- Co (273 K): resistivity (measured) 5.6 μΩ cm
- Mg (electrical conductivity, 273 K): resistivity (measured) 3.9 μΩ cm
- Sn (I41/amd, β, 273 K): resistivity (measured) 11 μΩ cm
- NbSi2 (argon-arc melted, 1073 K): resistivity (measured) 94 μΩ cm
- Cd (273 K): resistivity (measured) 6.8 μΩ cm
- Ta (293 K): resistivity (measured) 14 μΩ cm
- Gd (P63/mmc, α, hcp, along c, 298 K): resistivity (measured) 122 μΩ cm
- Pu (γ, 548 K): resistivity (measured) 107 μΩ cm
- Ti4O7 (electrical conductivity, other preparation method, 298 K): resistivity (measured) 501 μΩ cm
- Ga (orthorhombic, near room temperature, exact temperature unclear, along c): resistivity (measured) 56 μΩ cm
- W (298.15 K): resistivity (measured) 5.4 μΩ cm
- Cu0.990Zn0.010 (polycrystal, 350 K): resistivity (measured) 2.4 μΩ cm